Reported measurements

Fe2O3 (maghemite) by measurement -> unit cell a = 8.33 Å
LaO0.86F0.14FeAs (P4/nmm, nominal F content, 300 K) by measurement -> unit cell a = 4.02 Å, c = 8.7 Å
Ni2Sc (Fd-3m, C15 Cu2Mg type) by measurement -> unit cell a = 6.93 Å
Yb5In2Sb6 (orthorhombic) by measurement -> unit cell c = 4.51 Å
La3Ni13B2 (P6/mmm, 298 K) by measurement -> unit cell c = 10.99 Å
CuUO4(H2O)2 (vandenbrandeite) by measurement -> unit cell a = 7.86 Å, b = 5.44 Å, c = 6.1 Å
SrNbO3 (Pm-3m, cubic perovskite) by measurement -> unit cell a = 4.02 Å
U4Ga20Pd11 (U4Ga20Ni11 type) by measurement -> unit cell a = 21.25 Å, b = 4.29 Å, c = 15.77 Å
TiSe2 (P-3m1, C6 (CdI2 type), 298 K) by measurement -> unit cell a = 3.54 Å, c = 6 Å
Sn (Fd-3m, α (gray tin), diamond, 286 K) by measurement -> unit cell a = 6.5 Å
Cr2GeC (P63/mmc, Cr2AlC type) by measurement -> unit cell a = 2.96 Å, c = 12.12 Å
CuAs2 (paxite) by measurement -> unit cell a = 5.84 Å, b = 5.11 Å, c = 8.08 Å
CdAl2Te4 (defect chalcopyrite, structure assignment uncertain, 298 K) by measurement -> unit cell a = 6.01 Å, c = 12.21 Å
CuRh2O4 (distorted spinel) by measurement -> unit cell a = 8.7 Å, c = 7.91 Å
Pt2Ge3 (Pt2Ge3 type) by measurement -> unit cell a = 16.43 Å, b = 3.38 Å, c = 6.22 Å
Cu2CoSnS4 (tetragonal) by measurement -> unit cell c = 10.79 Å
AlSb by measurement -> unit cell a = 6.15 Å
LiBr (Fm-3m, rock salt) by measurement -> unit cell a = 5.48 Å
ICl2SbF6 (orthorhombic) by measurement -> unit cell a = 10.75 Å, b = 12.09 Å, c = 12.98 Å
Sb2Te3 (R-3m, tetradymite-type) by measurement -> unit cell a = 4.27 Å, c = 30.48 Å
PbWO4 (I41/a, I (scheelite type)) by measurement -> unit cell a = 5.46 Å, c = 12.02 Å
Bi2Ga4O9 by measurement -> unit cell a = 7.93 Å, b = 8.3 Å, c = 5.9 Å
PbSO4 (anglesite) by measurement -> unit cell a = 6.96 Å, b = 8.47 Å, c = 5.4 Å
Ba3ZnTa2O9 (ceramic, hexagonal ordered perovskite, sintered 1550 C for 2 h) by measurement -> unit cell a = 5.79 Å, c = 7.09 Å
CdSnP2 (I-42d, chalcopyrite) by measurement -> unit cell a = 5.9 Å, c = 11.51 Å
BaThF6 (P63/mmc, LaF3 type (tysonite)) by measurement -> unit cell a = 4.29 Å, c = 7.54 Å
InAs (cubic, 300 K) by measurement -> unit cell a = 6.06 Å
CeIr3B2 (ErIr3B2 type) by measurement -> unit cell a = 5.5 Å, b = 9.53 Å, c = 3.09 Å
Ca2(HSiO4)(OH) (α-C2SH) by measurement -> unit cell a = 9.49 Å, b = 9.18 Å, c = 10.67 Å
ThPbV2O8 (powder, monazite type) by measurement -> unit cell a = 6.96 Å, b = 7.25 Å, c = 6.75 Å
SiO2 (P63/mmc, HP tridymite, high-temperature phase, listed with 460 C) by measurement -> unit cell a = 5.05 Å, c = 8.27 Å
ZrW2O8 (cubic, 400 K) by measurement -> unit cell a = 9.15 Å